Reported measurements

Measurements on Nd (Im-3m, β, bcc, phase stable above 868 C) yield a unit cell of a = 4.13 Å.

Measurements on Na2SO4 (thenardite) yield a unit cell of a = 5.86 Å, b = 12.3 Å, c = 9.82 Å.